Experimental results

BaFe12O19 (hexagonal, low temperature) | measured | saturation moment per atom 0.622 μB
SmFe10Mo2 (I4/mmm, ThMn12 type, 293 K) | measured | saturation moment per atom 0.8062 μB
YCo12B6 (at 2 T, 4 K) | measured | saturation moment per atom 0.272 μB
CrO2 (saturation moment extrapolated to 0 K) | measured | saturation moment per atom 0.67 μB
MnP (0 K) | measured | saturation moment per atom 0.645 μB
Fe3C (cementite, average per Fe atom at 18 C, 291 K) | measured | saturation moment per atom 1.2 μB
Mg1.6Fe0.8V0.6O4 (Fd-3m, spinel, quenched from 850 C) | measured | saturation moment per atom 0.0814 μB
Pr2Co15Cr2 (77 K) | measured | saturation moment per atom 1.03 μB
Ni (close-packed cubic) | measured | saturation moment per atom 0.6 μB
Ni3Al | measured | saturation moment per atom 0.0563 μB
Y3Fe4.60Si0.40O12 (Ia-3d, garnet, extrapolated to infinite field and 0 K, 0 K) | measured | saturation moment per atom 0.16 μB
Y3Fe5O12 (Ia-3d, garnet, extrapolated to infinite field and 0 K, 0 K) | measured | saturation moment per atom 0.248 μB
Li0.5Fe0.9Cr1.6O4 (spinel, 0 K) | measured | saturation moment per atom 0.06 μB
LuFe10V2 (ThMn12 type, 4.2 K) | measured | saturation moment per atom 1.19 μB
GdFe10Mn2 (I4/mmm, ThMn12 type, 293 K) | measured | saturation moment per atom 0.601 μB
CrTiF5 (4.2 K) | measured | saturation moment per atom 0.243 μB
Ni0.493Ti0.234Fe2.273O4 (Fd-3m, spinel, 10 K) | measured | saturation moment per atom 0.2774 μB
Co0.6Ni0.4 | measured | saturation moment per atom 1.33 μB
NiFe1.25Al0.75O4 (annealed, extrapolated to 0 K) | measured | saturation moment per atom 0.0543 μB
NdNiIn (Fe2P type, printed per rare-earth atom) | measured | saturation moment per atom 0.533 μB
Ni0.966Au0.034 (extrapolated to 0 K) | measured | saturation moment per atom 0.58 μB
Dy3Co11B4 (P6/mmm) | measured | saturation moment per atom 1.08 μB
Co2TiGe (5 K) | measured | saturation moment per atom 0.485 μB
Ni3Fe (Pm-3m, Cu3Au type, ordered state, 0 K) | measured | saturation moment per atom 1.2 μB